Laboratory data

composition	effective paramagnetic moment (experimental) [μB]
La0.5U0.5O2 (temperature-dependent moment, no linear susceptibility region, for U, 298 K)	1.41
FeSiF6(H2O)6 (for Fe, 298 K)	5.2
Er (Curie-Weiss fit above 195 K, for Er)	9.9
CeB6 (for Ce)	2.49